Table 9. Band gap of some solids
Material	E_g (eV)
Li3CuO3	0.88
lithium indium sulfide (LiInS2)	3.57